Reported measurements

## ErGa2
Experimental results
magnetic order: antiferromagnetic